Reported measurements

formula, source, vacancy formation energy [eV]
In, lab-measured, 0.49
C (graphite), lab-measured, 7
Au (single vacancy; centre of several quenching determinations), lab-measured, 0.98
"Au (monovacancy, trapping model analysis)", lab-measured, 0.97
Au (mean of at least ten determinations), lab-measured, 0.97
NiAl, lab-measured, 1.05
"Cu (monovacancy, for Cu)", lab-measured, 1.28
V (bcc), lab-measured, 2.2
"Au (Fm-3m, fcc, single vacancy, original analysis)", lab-measured, 0.94
"Fe0.61Al0.39 (Pm-3m, B2, effective enthalpy)", lab-measured, 0.98
"CoSi2 (effective average over Co and Si sites, uncertainty 0.7 eV, assumes all vacancies quenched in)", lab-measured, 1.1
"Cu (fcc, for Cu)", lab-measured, 1.27
"Au (Fm-3m, fcc)", lab-measured, 0.95
Cu (for Cu), lab-measured, 1.31
"Pt (fcc, monovacancy)", lab-measured, 1.51
"Ti3Al (α2, for Ti)", lab-measured, 1.55
Na, lab-measured, 0.35
"Ni75Al15Fe10 (disordered phase, above order-disorder temperature)", lab-measured, 1.5
Ag (single vacancy), lab-measured, 1.06
Cr (bcc), lab-measured, 2
"Ne (solid, formation enthalpy)", lab-measured, 0.0206
"Cu (monovacancy, trapping model analysis)", lab-measured, 1.29
"SiC (P63mc, film, 4H, approximate, Arrhenius slope of Z1/2 density, annealed in Ar above 1750 C, for C)", lab-measured, 5.8
Au, lab-measured, 0.98
Si (neutral vacancy), lab-measured, 3.85
Zr (β (bcc)), lab-measured, 1.75
Ag, lab-measured, 1.13
Ge (from quenched-in acceptor attributed to vacancy), lab-measured, 2
Pd, lab-measured, 1.85
"Pt (Fm-3m, fcc)", lab-measured, 1.35
Cu, lab-measured, 1.29
Ag (monovacancy formation enthalpy), lab-measured, 1.16